[experimental] Co0.81Fe0.15Ti0.04 (for Co): activation energy of diffusion = 51.2 kcal/mol
[experimental] V0.85Nb0.15 (intrinsic diffusion coefficient, for V, 1677 to 2023 K): activation energy of diffusion = 59 kcal/mol
[experimental] Ho2O3 (chemical diffusion, oxidation of substoichiometric oxide in air, for O): activation energy of diffusion = 40.53 kcal/mol
[experimental] Sn (for Zn, along c, 408 to 496 K): activation energy of diffusion = 12 kcal/mol